Reported measurements

Experiment gives Ni (film, plating) a thermal conductivity of 59.5 W/(m K).
Experiment gives Lu (300 K) a thermal conductivity of 16.4 W/(m K).
Experiments find that Mg has a thermal conductivity of 147 W/(m K).
Experiments find that Al2O3 (ceramic, 99.5% purity, 1773 K) has a thermal conductivity of 5 W/(m K).
Experiment gives Ca0.1Zr0.9O1.9 (ceramic, 400 K) a thermal conductivity of 1.65 W/(m K).
Experiment gives Ti (273 K) a thermal conductivity of 22.4 W/(m K).
Experiment gives Al (building-material grade) a thermal conductivity of 221.5 W/(m K).
Experiment gives C (amorphous, 800 K) a thermal conductivity of 2.37 W/(m K).